Experimental results

formula & method & unit cell \\
\hline
Ti2AlNb (O, orthorhombic, approximate stoichiometry) & experiment & a = 6.2 Å \\
GdScO3 (orthorhombic perovskite) & experiment & a = 5.74 Å, b = 7.93 Å, c = 5.48 Å \\
(H3O)Fe3(SO4)2(OH)6 (hydronium jarosite) & experiment & a = 7.31 Å, c = 17.12 Å \\
Al2O3 (R-3c, corundum) & experiment & a = 4.77 Å, c = 13.04 Å \\
Ca3Pd2H4 (powder, body-centered cubic) & experiment & a = 5.22 Å \\
PrFe4As12 (Im-3, skutterudite) & experiment & a = 8.31 Å \\
K2SO4(SbF3)2 (monoclinic) & experiment & a = 9.22 Å, b = 5.63 Å, c = 19.38 Å \\
SmCu2Si2 (I4/mmm, powder, ThCr2Si2 type, 300 K) & experiment & a = 4.03 Å, c = 9.94 Å \\